Measured properties

composition, source, density [g/cm³]
"Te (P3121, hexagonal A8)", experimental, 6.235
"Y2O3 (polycrystal, Raytran yttria)", experimental, 5.03
Au (initial density of shock-compression samples), experimental, 19.3
Pr6O11, experimental, 6.88
"Ag3Hg (luanheite, from X-ray cell)", experimental, 12.57
"MgCl2 (chloromagnesite, given as specific gravity)", experimental, 2.325
Mg5(SiO4)2F2 (chondrodite), experimental, 3.2
NaHf2(PO4)3 (X-ray density), experimental, 4.4